When MoI3 (room-temperature value, reduced by antiferromagnetic Mo-Mo coupling, for Mo, 298 K) is measured, the effective paramagnetic moment is 1.4 μB. Researchers measured CrBr3 (Curie-Weiss fit above about 100 K, for Cr) and found that its effective paramagnetic moment is 3.85 μB. Researchers measured Bi1.6Fe0.095Ti2O7 (Fd-3m, pyrochlore, oxygen-deficient, O7-δ; moment at the stated temperature, for Fe, 293 K) and found that its effective paramagnetic moment is 5.81 μB. Researchers measured Ni(N2H4)2(NO3)2 (for Ni) and found that its effective paramagnetic moment is 2.8 μB. Researchers measured MnTe (polycrystal, hexagonal, for Mn) and found that its effective paramagnetic moment is 6.08 μB. Researchers measured Cs2CoF6 (Cs2SiF6 type, temperature-dependent moment, at 294 K, for Co, 294 K) and found that its effective paramagnetic moment is 2.97 μB. When Yb2Pd3Ge5 (Ibam, polycrystal, U2Co3Si5 type, approximate, nearly divalent Yb, modified Curie-Weiss fit, for Yb) is measured, the effective paramagnetic moment is 0.8 μB. When Cs3CuF6 (for Cu) is measured, the effective paramagnetic moment is 3 μB.